Laboratory data

Researchers measured Br2O (solid, midpoint of a reported range) and found that its melting point is -18 °C.
Researchers measured WF6 and found that its melting point is 2.3 °C.
When CrB2 is measured, the melting point is 2220 °C.
Researchers measured TiC and found that its melting point is 3110 °C.
When As (under pressure, sublimes at 610 C at ambient) is measured, the melting point is 817 °C.
Researchers measured SnCl4 and found that its melting point is -34 °C.
When Ni2Si (approximate value) is measured, the melting point is 1250 °C.
When SrDy2S4 (orthorhombic) is measured, the melting point is 1850 °C.
When In (rounded to nearest 10 C) is measured, the melting point is 160 °C.
Researchers measured LiH and found that its melting point is 699 °C.
When TlNO3 is measured, the melting point is 206 °C.
When AlI3 is measured, the melting point is 191 °C.
When S (orthorhombic, heated rapidly) is measured, the melting point is 113 °C.
When PuAs (Fm-3m, rocksalt, melts with decomposition, in argon at 3 atm) is measured, the melting point is 2420 °C.
When Sr3Bi2O6 (rhombohedral, incongruent) is measured, the melting point is 1210 °C.
When Pt0.761Ru0.239 (solidus temperature) is measured, the melting point is 1840 °C.